Na₄SnS₄
Gap: 3.25 eV

SnS
Gap: 1.08 eV